CaZn2(PO4)2(H2O)2 (Pmma, at 589 nm, scholzite, least principal value) was studied experimentally, and its refractive index equals 1.6.

As measured, Ge11As22Se67 (amorphous, at 1550 nm) is found to have a refractive index of 2.6.

As measured, AgGaS2 (at 514.5 nm, in the basal plane) is found to have a refractive index of 2.7.

As measured, Zn3(PO4)2(H2O)4 (Pnma, at 589 nm, hopeite, least principal value) is found to have a refractive index of 1.6.

As measured, LiFePO4 (Pnma, at 589 nm, triphylite, middle principal value) is found to have a refractive index of 1.7.

Na0.2Ca0.8Al1.8Si2.2O8 (P-1, at 589 nm, bytownite, greatest principal value) was studied experimentally, and its refractive index equals 1.6.

ZnAl2O4 (Fd-3m, at 589 nm, spinel) was studied experimentally, and its refractive index equals 1.8.

As measured, BaTiO3 (ceramic, at 4300 nm, 298 K) is found to have a refractive index of 2.4.